Task: give the experimental result for Cu.
Answer: shear modulus 49 GPa

Task: give the experimental result for BaSO4 (barite, isotropic polycrystal average).
Answer: shear modulus 23.8 GPa

Q: What shear modulus has been measured for Ti (298 K)?
A: 41.5 GPa.

Task: give the experimental result for Mg (P63/mmc, hcp).
Answer: shear modulus 16.6 GPa